Experimental results

- LiNbO3 (R3c, undoped): optical gap (measured) 3.72 eV
- BaTiO3 (film, direct Tauc plot, UV-Vis transmittance): optical gap (measured) 3.64 eV
- ZnO (film, Al-doped, sputtered 10 min, Tauc plot): optical gap (measured) 3.28 eV
- NiI2: optical gap (measured) 1.25 eV
- YBa2Cu3O6 (approximate absorption edge, reflectance-derived optical conductivity, 300 K): optical gap (measured) 1.5 eV
- TeO2 (amorphous): optical gap (measured) 3.37 eV
- Bi2(Te0.70Se0.30)3 (film, 9e+18 carriers per cm³, n-type, not corrected for Burstein-Moss shift, FTIR transmission, 298 K): optical gap (measured) 0.38 eV
- Cu2ZnSiS4 (orthorhombic wurtz-stannite, optical band edge): optical gap (measured) 3.25 eV
- CdS0.3Te0.7 (film, direct; composition rounded, by EDX, Tauc plot, 298 K): optical gap (measured) 1.3 eV
- ZnO (P63mc, film, wurtzite, Tauc plot of absorption, 300 K): optical gap (measured) 3.4 eV
- CdS (film, cubic, nanocrystalline SILAR film, particle size 5-15 nm): optical gap (measured) 2.56 eV
- CdO (mostly optical data, may exceed electronic gap): optical gap (measured) 2.1 eV
- InSb (amorphous, film, photon energy where absorption coefficient is 100 cm-1, 298 K): optical gap (measured) 0.3 eV
- BaF2: optical gap (measured) 10.7 eV
- LiNbO3 (film, direct, polycrystalline, annealed at 650 C, optical absorption): optical gap (measured) 4.4 eV
- Cu2ZnSnSe4 (diffuse reflectance and transmittance): optical gap (measured) 1.05 eV